Experimental results

Measurements on Sr2PbO4 (powder) yield a unit cell of a = 6.159 Å, b = 10.078 Å, c = 3.502 Å.
Measurements on Ir4Ge5 (P-4c2, 298 K) yield a unit cell of a = 5.616 Å.